Laboratory data

Ni (quasi-isotropic, 298 K) was studied experimentally, and its transverse speed of sound equals 3.016 km/s.
As measured, MnF2 (P42/mnm, rutile, isotropic Hill average from single-crystal elastic constants, 298 K) is found to have a transverse speed of sound of 2.802 km/s.
BaSO4 (barite) was studied experimentally, and its transverse speed of sound equals 2.3 km/s.
As measured, KAl3Si3O10(OH)2 (muscovite) is found to have a transverse speed of sound of 3.36 km/s.
As measured, V is found to have a transverse speed of sound of 2.69 km/s.
Na2Al2Si3O10(H2O)2 (natrolite, quasi-transverse, displacement in the (010) plane, along [101]) was studied experimentally, and its transverse speed of sound equals 3.93 km/s.
As measured, W (cubic, along [111], 298 K) is found to have a transverse speed of sound of 2.81 km/s.
UO2 (Fm-3m, polycrystal, fluorite) was studied experimentally, and its transverse speed of sound equals 2.82 km/s.
As measured, MgO (298 K) is found to have a transverse speed of sound of 6.05 km/s.
As measured, Mg2SiO4 (forsterite, displacement along [010], along [001]) is found to have a transverse speed of sound of 4.569 km/s.
As measured, TlBr (polarized along [1-10], along [110], 293 K) is found to have a transverse speed of sound of 1.23 km/s.
Al2SiO5 (andalusite, Reuss average from single-crystal constants) was studied experimentally, and its transverse speed of sound equals 5.572 km/s.
As measured, GaSb (zincblende, along [001], 300 K) is found to have a transverse speed of sound of 2.77 km/s.
As measured, SiC (ceramic, armour-grade tile, density 3.155 g/cm3) is found to have a transverse speed of sound of 7.2 km/s.
As measured, Mg0.8Fe0.2SiO3 (bronzite, displacement along [001], along [100]) is found to have a transverse speed of sound of 4.745 km/s.
As measured, SrSO4 (celestite, isotropic polycrystalline average) is found to have a transverse speed of sound of 2.33 km/s.
As measured, Na2Al2Si3O10(H2O)2 (natrolite, displacement along [010], along [001]) is found to have a transverse speed of sound of 2.96 km/s.
Sr(NO3)2 (cubic, along [100], 298 K) was studied experimentally, and its transverse speed of sound equals 2.21 km/s.
As measured, InP (zincblende, 300 K) is found to have a transverse speed of sound of 3.1 km/s.
As measured, Mg2SiO4 (β, isotropic average from elastic moduli, 298 K) is found to have a transverse speed of sound of 5.73 km/s.
SiO2 (quartz, Voigt-Reuss-Hill average from single-crystal elastic constants) was studied experimentally, and its transverse speed of sound equals 4.05 km/s.
As measured, LiBr (Fm-3m, polycrystal, NaCl structure, derived from elastic constants and density, VRH average) is found to have a transverse speed of sound of 2.072 km/s.
Na0.91Ca0.09Al1.09Si2.91O8 (plagioclase, displacement along [010], along [101]) was studied experimentally, and its transverse speed of sound equals 2.95 km/s.
As measured, La2CuO4 (ceramic) is found to have a transverse speed of sound of 2.84 km/s.
Si3N4 (P63/m, ceramic, β, textured, hot-pressed with 2.5% MgO; polarised along pressing axis, along perpendicular to hot-pressing axis) was studied experimentally, and its transverse speed of sound equals 6.16 km/s.
As measured, PbMoO4 (I41/a, quasi-shear mode polarized in (001) plane) is found to have a transverse speed of sound of 1.3 km/s.
MnSi (polarised along [1-10], along [110], 6.5 K) was studied experimentally, and its transverse speed of sound equals 4.46 km/s.